## SiO2 (at 589 nm, quartz, single value for birefringent crystal)
Experimental results
refractive index: 1.54

## CaAl4Si2O10(OH)2 (at 589 nm, margarite, least principal value)
Experimental results
refractive index: 1.634